Experimental results

| composition | superconducting temperature [K], experimental |
|---|---|
| NbOs (P42/mnm, CrFe type (tetragonal)) | 1.4 |